Values from experiment

In the laboratory, Na4B10O17(H2O)5 (nasinite, 153 K) shows a unit cell of a = 11.967 Å, b = 6.532 Å, c = 11.126 Å.

According to lab measurements, Lu1.8Sm1.2Fe4.32Ga0.68O12 (Ia-3d, film, garnet, epitaxial on GGG, approximate composition) has a unit cell of a = 12.383 Å.